- Fe (saturation flux density, 99.91% Fe): saturation magnetisation (experimental) 2.15 T
- Yb2PrFe4GaO12 (film): saturation magnetisation (experimental) 0.0386 T
- Fe (purified, 0.05% impurity): saturation magnetisation (experimental) 2.158 T
- BaFe12O19 (300 K): saturation magnetisation (experimental) 0.4 T
- SrFe12O19 (magnetoplumbite): saturation magnetisation (experimental) 0.461 T
- Co79Cr10.6Zr10.4 (amorphous): saturation magnetisation (experimental) 0.67 T
- Ni0.776Fe0.224 (78.5Ni-21.5Fe by weight, rapidly cooled): saturation magnetisation (experimental) 1.08 T
- Fe0.764Al0.236 (13 mass% Al): saturation magnetisation (experimental) 1.2 T
- Ni0.60Fe0.10Co0.30 (298 K): saturation magnetisation (experimental) 1.29 T
- Co (99% Co, annealed): saturation magnetisation (experimental) 1.8 T
- SrAl0.4Fe11.4O19 (P63/mmc, M-type hexaferrite): saturation magnetisation (experimental) 0.329 T
- GdCo5 (P6/mmm, CaCu5 type): saturation magnetisation (experimental) 0.364 T
- Y2GdFe5O12 (Ia-3d, polycrystal, garnet): saturation magnetisation (experimental) 0.12 T
- MnBi (298 K): saturation magnetisation (experimental) 0.779 T
- Y3Fe5O12 (Ia-3d, garnet, commercial microwave garnet, 296 K): saturation magnetisation (experimental) 0.178 T
- Y3Fe5O12 (garnet): saturation magnetisation (experimental) 0.1785 T